Experimental results

## Rb3C60
Measured results
superconducting temperature: 29.3 K

## La2C2.70 (I-43d, Pu2C3 type)
Measured results
superconducting temperature: 11 K

## Bi2Sr2Ca2Cu3O10 (n=3, approximate, zero resistance)
Measured results
superconducting temperature: 110 K

## Ba4BiPb2TlO12 (ceramic, resistive onset)
Measured results
superconducting temperature: 10.2 K

## Tl1.7Ba2Ca1.06Cu2.32O8 (tetragonal, oxygen content 8+delta)
Measured results
superconducting temperature: 108 K

## LaO0.6FeAs (oxygen-deficient)
Measured results
superconducting temperature: 28 K

## Mo
Measured results
superconducting temperature: 0.915 K

## V3Si (film, single-phase diffusion coating on vanadium wire, annealed at 1220 C)
Measured results
superconducting temperature: 17 K

## La1.85Ba0.15CuO4 (onset, broad transition, small Meissner fraction)
Measured results
superconducting temperature: 34 K

## Ba0.4Y0.6Mo6S8 (polycrystal, Chevrel phase, hot-pressed, nominal composition)
Measured results
superconducting temperature: 2.24 K

## Th (crystalline bulk element, uncharged)
Measured results
superconducting temperature: 1.39 K

## La1.8Sr0.2CuO4 (ceramic, depends on oxygen content)
Measured results
superconducting temperature: 36.2 K